By experiment, one obtains for Si (rhombohedral, to body-centred cubic bc8, reversible, on pressure release) a transition pressure of 2 GPa.
Measurements on ZrSiO4 (I41/amd, zircon, to reidite (scheelite structure), static compression, 298 K) yield a transition pressure of 20 GPa.
By experiment, one obtains for CoI2 (isostructural, antiferromagnetic insulator to nonmagnetic metal) a transition pressure of 12 GPa.
Measurements on SrF2 (Fm-3m, fluorite (β), to orthorhombic α phase (D2h16), increasing pressure, 300 K) yield a transition pressure of 5 GPa.
Measurements on RbH (Fm-3m, NaCl (B1), to CsCl (B2) structure) yield a transition pressure of 2.2 GPa.
Measurements on KHSO4 (between modifications II and III, 405.8 K) yield a transition pressure of 0.2 GPa.
Measurements on CuI (173 K) yield a transition pressure of 1.6 GPa.
Measurements on NH4SCN (326 K) yield a transition pressure of 0.098 GPa.